Experiment gives ZrC (face-centered cubic, theoretical (fully dense)) a density of 6.6 g/cm³.

Experiment gives Hg3OS2 (orthorhombic, experimental density) a density of 7.5 g/cm³.

Experiments find that EuSi2 (I41/amd, α-ThSi2 type, high-pressure high-temperature synthesised form) has a density of 5.5 g/cm³.

Experiment gives CsI a density of 4.5 g/cm³.

Experiment gives Tm (293 K) a density of 9.3 g/cm³.

Experiments find that SrTiO3 (Pm-3m, cubic) has a density of 5.1 g/cm³.

Experiment gives Cu2Ce2(UO2)(CO3)5(OH)2(H2O)1.5 (P6/mmm, astrocyanite-(Ce), measured specific gravity; natural, Nd-bearing) a density of 3.8 g/cm³.

Experiment gives Mg(OH)2 (P-3m1, brucite, CdI2 type, 299 K) a density of 2.4 g/cm³.

Experiments find that Ca3TaGa3Si2O14 (langasite type, 298 K) has a density of 4.6 g/cm³.

Experiment gives Ti0.889Mo0.111 (Ti-20 wt% Mo alloy, 298 K) a density of 5.1 g/cm³.

Experiments find that SrTiO3 (Pm-3m, ceramic, cubic perovskite, X-ray (theoretical) density from measured unit cell volume) has a density of 5.1 g/cm³.

Experiment gives MnO(OH) (manganite, given as specific gravity) a density of 4.3 g/cm³.

Experiment gives Be2B (theoretical density) a density of 1.9 g/cm³.

Experiment gives Al (fcc) a density of 2.7 g/cm³.

Experiment gives NaI a density of 3.7 g/cm³.

Experiment gives Co(ClO3)2(H2O)6 a density of 1.9 g/cm³.

Experiments find that Pb6Sb14S27 (P63, zinckenite) has a density of 5.4 g/cm³.

Experiment gives Eu2GeSe4 (powder, α, monoclinic, 296 K) a density of 5.9 g/cm³.

Experiments find that SiO2 (amorphous, fused silica, true density, 99.5% SiO2) has a density of 2.2 g/cm³.

Experiment gives MgCaSiO4 (Pnma, olivine, from X-ray cell) a density of 3 g/cm³.

Experiments find that CaTm2Se4 (rhombohedral CaHo2Se4 type) has a density of 5.9 g/cm³.

Experiment gives CuInTe2 (I-42d, chalcopyrite) a density of 6 g/cm³.

Experiment gives SiO a density of 2.1 g/cm³.

Experiments find that Ni (solid at melting point, 1728 K) has a density of 8.3 g/cm³.

Experiment gives KI (Fm-3m, rock salt, 295 K) a density of 3.1 g/cm³.

Experiment gives MnFe2(PO4)2(OH)2(H2O)8 (laueite) a density of 2.5 g/cm³.

Experiment gives SiO2 (amorphous, 298 K) a density of 2.2 g/cm³.

Experiments find that Fe (specific gravity) has a density of 7.9 g/cm³.

Experiments find that Pb(AsO3)2 (specific gravity 15/15 C, crystalline salt, 288 K) has a density of 6.4 g/cm³.

Experiments find that Cu(BF4)2(H2O)6 (printed as specific gravity) has a density of 2.2 g/cm³.

Experiments find that KRuO4 (I41/a) has a density of 3.3 g/cm³.

Experiment gives NaBi(MoO4)2 (I-4, scheelite-type, calculated from X-ray cell) a density of 5.7 g/cm³.